- Si (acceptor, assignment uncertain, for Pt): defect level above the valence band (experimental) 0.34 eV